Laboratory data

## PaC (Fm-3m, NaCl type)
Experimental results
unit cell: a = 5.061 Å

## K2Ca2(SO4)3 (P213, calcium langbeinite, cubic, high-temperature phase, above 184 C)
Experimental results
unit cell: a = 10.429 Å

## NdOs4Sb12 (Im-3, filled skutterudite)
Experimental results
unit cell: a = 9.299 Å

## CaAl2(Al2Si2O10)(OH)2 (margarite)
Experimental results
unit cell: a = 5.1 Å, b = 8.83 Å, c = 19.15 Å